Laboratory data

formula & method & band gap [eV] \\
\hline
Mg0.34Zn0.66O (film, epitaxial on c-plane sapphire) & experiment & 4.05 \\
MoO3 & experiment & 3.5 \\